[experimental] GdNi2 (Fd-3m, MgCu2 type (C15), 0 K): saturation moment per atom = 2.25 μB
[experimental] Fe (bcc): saturation moment per atom = 2.175 μB